CuIn₅Se₈
Energy gap: 1.32 eV

UAgCu₄
Energy gap: 0 eV